Values from experiment

composition, source, effective paramagnetic moment [μB]
"TbRu4P12 (Im-3, filled skutterudite, per formula unit, one rare-earth atom, for Tb)", experimental, 9.76
"DyRhSi (Pnma, TiNiSi type, for Dy)", experimental, 10.31